Laboratory data

- SiC (R3m, 15R, with SiO2, SiO2's edge is higher): size of the conduction band offset (measured) 3 eV
- SiO2 (amorphous, film, (001) face, face is that of the Si substrate, with Si): size of the conduction band offset (measured) 3.13 eV
- In0.53Ga0.47As (n-N heterojunction, with InP): size of the conduction band offset (measured) 0.23 eV
- Si (degenerate Si, zero-field barrier from I-V curve shape, with SiO2, SiO2's edge is higher): size of the conduction band offset (measured) 3.2 eV
- Si ((111) face, degenerate n-type Si, steam-grown amorphous oxide, zero-field barrier, with SiO2, SiO2's edge is higher): size of the conduction band offset (measured) 3.2 eV
- Si (polysilicon gate to oxide barrier, with SiO2, SiO2's edge is higher): size of the conduction band offset (measured) 3.1 eV
- In0.52Al0.48As (lattice matched, on InP substrate, with In0.53Ga0.47As, In0.52Al0.48As's edge is higher): size of the conduction band offset (measured) 0.52 eV
- Si (average over several interfaces, amorphous or crystalline overlayers, with Ge, Si's edge is higher): size of the conduction band offset (measured) 0.16 eV
- HfO2 (film, with Si): size of the conduction band offset (measured) 2 eV